compound	density (measured) [g/cm³]
Mo (fibre or wire, given as specific gravity)	10
PdBr2 (monoclinic, 289 K)	5.2
SnTe (cubic, 298 K)	6.4
Ti (α, 293 K)	4.5
Sr4Sn2Se9 (orthorhombic, 200 K)	5.2
Fe2O3 (maghemite)	4.9
Cu(UO2)2(AsO4)2(H2O)8 (P42/n, metazeunerite, X-ray density from cell)	3.8
FeCl2(H2O)2 (monoclinic)	2.4
Mn11Ge8 (orthorhombic)	7.4
Ta2Si (I4/mcm, C16)	14
N2H6SO4 (280 K)	2
La (α hcp, 293 K)	6.2
ZnS (F-43m, sphalerite, specific gravity)	4
UMo5O12(OH)10 (mourite, calculated from X-ray cell)	4.2
ThSi2 (tetragonal, 289 K)	8
UAl4 (theoretical density)	6.2
Y (hexagonal, 75 K)	4.5
CuTb3SnS7 (hexagonal)	5.8
MnSO4(H2O)3 (288 K)	2.4
Ca2Al2V(SiO4)(Si2O7)O(OH) (P21/m, mukhinite, calculated from X-ray cell)	3.5
Sr2FeGe2OS6 (tetragonal, 100 K)	3.6
NaB14.84	2.4
Al (given as specific gravity, 298 K)	2.7
Ca3Fe2(SiO4)3 (Ia-3d, andradite (garnet))	3.8